{"formula": "CdSe (P63mc, wurtzite, 300 K)", "source": "measured", "band gap [eV]": 1.71}
{"formula": "Ta2O5 (amorphous, film, mobility gap, anodic oxide film, approximate)", "source": "measured", "band gap [eV]": 4.05}
{"formula": "Ga0.2In0.8As (film, direct, epitaxial single crystal on (100) GaAs, n = 1e17 to 1e18 cm-3, electroreflectance, 300 K)", "source": "measured", "band gap [eV]": 0.51}
{"formula": "Si (diamond structure)", "source": "measured", "band gap [eV]": 1.11}
{"formula": "CuGaSe2 (I-42d, film, chalcopyrite, solar cell absorber layer)", "source": "measured", "band gap [eV]": 1.67}
{"formula": "CdS (direct; zincblende and wurtzite not distinguished, 300 K)", "source": "measured", "band gap [eV]": 2.4}
{"formula": "As2Te3 (monoclinic, 0 K)", "source": "measured", "band gap [eV]": 1.0}
{"formula": "ZnAl2Se4 (direct, A exciton series limit, E||c, excitonic reflection spectra, 10 K)", "source": "measured", "band gap [eV]": 3.68}
{"formula": "RbI (Fm-3m, rocksalt)", "source": "measured", "band gap [eV]": 6.1}
{"formula": "Al2O3", "source": "measured", "band gap [eV]": 8.8}
{"formula": "CdSe (P63mc, wurtzite, low temperature, transmission and reflectivity)", "source": "measured", "band gap [eV]": 1.84}
{"formula": "GaSb (direct, 80 K)", "source": "measured", "band gap [eV]": 0.81}
{"formula": "TlGaSnSe4 (cubic)", "source": "measured", "band gap [eV]": 1.84}
{"formula": "Mg0.33Zn0.67O (P63mc, film, wurtzite, direct, approximate)", "source": "measured", "band gap [eV]": 4.0}
{"formula": "AgInS2 (I-42d, chalcopyrite, direct, electroreflectance, 77 K)", "source": "measured", "band gap [eV]": 1.9}
{"formula": "GaSb (direct, at zone centre, 0 K)", "source": "measured", "band gap [eV]": 0.8}
{"formula": "CsNdTa2O7 (powder)", "source": "measured", "band gap [eV]": 4.4}
{"formula": "GaSb (approximate value, 300 K)", "source": "measured", "band gap [eV]": 0.78}
{"formula": "C (Fd-3m, diamond)", "source": "measured", "band gap [eV]": 5.8}
{"formula": "ZnO (0 K)", "source": "measured", "band gap [eV]": 3.44}
{"formula": "SiC (α, indirect, 300 K)", "source": "measured", "band gap [eV]": 2.99}
{"formula": "GaP (indirect, X-Γ, 0 K)", "source": "measured", "band gap [eV]": 2.34}
{"formula": "Ar (solid, Wannier exciton series limit, exciton absorption spectra)", "source": "measured", "band gap [eV]": 14.17}
{"formula": "CuIn5Se8 (film, spray-pyrolysed)", "source": "measured", "band gap [eV]": 1.3}
{"formula": "BaTiO3 (approximate, 298 K)", "source": "measured", "band gap [eV]": 3.3}
{"formula": "PbS (298 K)", "source": "measured", "band gap [eV]": 0.41}
{"formula": "CuInSe2 (chalcopyrite, direct, approximate)", "source": "measured", "band gap [eV]": 1.0}
{"formula": "ZnTe (F-43m, zinc blende, direct, 300 K)", "source": "measured", "band gap [eV]": 2.3}
{"formula": "CdS (direct)", "source": "measured", "band gap [eV]": 2.6}
{"formula": "Bi2Te3 (R-3m, rhombohedral)", "source": "measured", "band gap [eV]": 0.14}
{"formula": "CdSe", "source": "measured", "band gap [eV]": 1.75}
{"formula": "NaNbO3 (approximate)", "source": "measured", "band gap [eV]": 3.28}